{"formula": "TlCl (cubic)", "source": "experimental", "density [g/cm³]": 7.02}
{"formula": "Al(OH)3 (gibbsite, printed as specific gravity)", "source": "experimental", "density [g/cm³]": 2.4}
{"formula": "(UO2)6SO4(OH)10(H2O)12 (uranopilite)", "source": "experimental", "density [g/cm³]": 3.96}
{"formula": "BaTi0.96Ce0.04O3 (powder, cubic, X-ray density)", "source": "experimental", "density [g/cm³]": 6.075}
{"formula": "Mg1.9V3O8 (C2/m, observed)", "source": "experimental", "density [g/cm³]": 3.37}
{"formula": "Ba3Ga2N4 (orthorhombic, calculated from X-ray cell)", "source": "experimental", "density [g/cm³]": 6.148}
{"formula": "Ta (Im-3m, bcc, 298 K)", "source": "experimental", "density [g/cm³]": 16.4}
{"formula": "SiC (CVD monolithic, unirradiated)", "source": "experimental", "density [g/cm³]": 3.21}
{"formula": "NaBa3Si2B7O16(OH)4 (garrelsite)", "source": "experimental", "density [g/cm³]": 3.68}
{"formula": "SrHg8 (SrHg8 type, X-ray density calculated from measured cell)", "source": "experimental", "density [g/cm³]": 12.98}
{"formula": "KAl(NH2)4 (α, orthorhombic, calculated from X-ray cell)", "source": "experimental", "density [g/cm³]": 1.47}
{"formula": "Mn2GeS4 (Pnma, olivine)", "source": "experimental", "density [g/cm³]": 3.59}
{"formula": "CuCN (given as specific gravity)", "source": "experimental", "density [g/cm³]": 2.9}
{"formula": "N2 (P63/mmc, β, hcp, 39 K)", "source": "experimental", "density [g/cm³]": 0.995}
{"formula": "Cs2MgSn3Se8 (orthorhombic, calculated from X-ray cell)", "source": "experimental", "density [g/cm³]": 4.553}
{"formula": "Rh (fcc, 293 K)", "source": "experimental", "density [g/cm³]": 12.41}
{"formula": "NaFeTiO4 (Pnma, X-ray density)", "source": "experimental", "density [g/cm³]": 4.339}
{"formula": "Nd2Pd2O5 (P42/m, powder, X-ray density)", "source": "experimental", "density [g/cm³]": 8.074}
{"formula": "SrZn0.5Re0.5O3 (perovskite, from unit-cell volume)", "source": "experimental", "density [g/cm³]": 6.962}
{"formula": "CdSnSBr2 (orthorhombic, calculated from X-ray cell)", "source": "experimental", "density [g/cm³]": 5.227}
{"formula": "C (amorphous, film, ta-C, hydrogen-free, 80-88% sp3, pulsed laser deposited)", "source": "experimental", "density [g/cm³]": 3.1}
{"formula": "K2ZrSi6O15 (dalyite)", "source": "experimental", "density [g/cm³]": 2.84}
{"formula": "Al6Mn (Cmcm, X-ray density)", "source": "experimental", "density [g/cm³]": 3.31}
{"formula": "ZrB2", "source": "experimental", "density [g/cm³]": 6.08}